- RuO4 (monoclinic, 298 K): standard entropy (measured) 141 J/(mol K)
- LiClO4 (298.15 K): standard entropy (measured) 126 J/(mol K)
- NaNO2 (298 K): standard entropy (measured) 104 J/(mol K)
- BeS (cubic): standard entropy (measured) 34 J/(mol K)
- NaAlSi2O6 (jadeite, 298 K): standard entropy (measured) 133 J/(mol K)
- C60 (fullerene C60, 298 K): standard entropy (measured) 426 J/(mol K)
- La (298 K): standard entropy (measured) 57 J/(mol K)
- SnO (298 K): standard entropy (measured) 56 J/(mol K)
- AsS (β, 298.15 K): standard entropy (measured) 64 J/(mol K)
- Ti (from free-energy function at 298.15 K, 298.15 K): standard entropy (measured) 30 J/(mol K)
- Na2SiO3 (298.15 K): standard entropy (measured) 114 J/(mol K)
- VI3: standard entropy (measured) 216 J/(mol K)
- LaC2 (tetragonal): standard entropy (measured) 73 J/(mol K)
- Cu2S (298 K): standard entropy (measured) 116 J/(mol K)
- Re (298 K): standard entropy (measured) 36 J/(mol K)
- SrBr2 (298.15 K): standard entropy (measured) 144 J/(mol K)
- MgSO4 (298 K): standard entropy (measured) 92 J/(mol K)
- Ti (298 K): standard entropy (measured) 30 J/(mol K)
- LiI (298 K): standard entropy (measured) 86 J/(mol K)
- CuP2 (P21/c, 298.15 K): standard entropy (measured) 82 J/(mol K)
- PbO (α, red, tetragonal, 298.15 K): standard entropy (measured) 67 J/(mol K)
- Cs (298 K): standard entropy (measured) 83 J/(mol K)
- Be (298 K): standard entropy (measured) 9.4 J/(mol K)
- HgO (298 K): standard entropy (measured) 72 J/(mol K)